Laboratory data

Q: What piezoelectric coefficient e15 has been measured for LiTaO3?
A: 2.64 C/m².

Task: give the experimental result for BaTiO3 (ceramic, poled, sample I, 298 K).
Answer: piezoelectric coefficient e15 11.6 C/m²

Q: What piezoelectric coefficient e15 has been measured for Pb(Zn0.3333Nb0.6667)0.92Ti0.08O3 ([001]C-poled)?
A: 10.1 C/m².

Q: What piezoelectric coefficient e15 has been measured for (Pb0.85Nd0.10)(Ti0.99Mn0.01)O3 (ceramic, poled, 298 K)?
A: 5.41 C/m².

Task: give the experimental result for BaTiO3.
Answer: piezoelectric coefficient e15 34.2 C/m²